Reported measurements

Experiment gives La2C3 (I-43d, powder, prepared from LaC1.52 feed) a unit cell of a = 8.803 Å.

Experiment gives Cu8SiS6 (orthorhombic) a unit cell of b = 6.9 Å.

Experiments find that Na2Ge2Se5 (orthorhombic, first modification) has a unit cell of a = 14.095 Å.

Experiment gives Pu (I4/mmm, δ′, high-temperature phase) a unit cell of a = 3.326 Å, c = 4.463 Å.

Experiments find that Ga2Tb3 (I4/mcm, Ga2Gd3 type) has a unit cell of a = 11.604 Å, c = 14.862 Å.

Experiment gives CuNd3GeSe7 (hexagonal) a unit cell of c = 6.071 Å.

Experiments find that Ag2Te (Fm-3m, α, fcc, high-temperature phase, 423-1075 K) has a unit cell of a = 6.57 Å.

Experiments find that Gd4Fe4C7 (primitive tetragonal) has a unit cell of a = 7.045 Å, c = 10.23 Å.

Experiments find that Nb2Al (P42/mnm, FeCr (sigma) type) has a unit cell of c = 5.186 Å.

Experiment gives Pb7S2Br10 (hexagonal) a unit cell of c = 4.319 Å.

Experiment gives Cd3P6O18(H2O)6 (R-3) a unit cell of a = 15.056 Å, c = 16.08 Å.

Experiments find that K2Ga2As3 (monoclinic) has a unit cell of a = 13.782 Å, b = 6.379 Å, c = 15.644 Å.

Experiments find that MoC0.64 (η-MoC1-x, hexagonal) has a unit cell of a = 3.01 Å, c = 14.62 Å.

Experiment gives Er4S3(Si2O7) (tetragonal) a unit cell of a = 11.617 Å.

Experiments find that Zn2(SeO3)Cl2 (α, orthorhombic) has a unit cell of a = 10.251 Å, b = 15.223 Å, c = 7.666 Å.

Experiments find that KFe3(SO4)2(OH)6 (R-3m, jarosite) has a unit cell of a = 7.304 Å, c = 17.268 Å.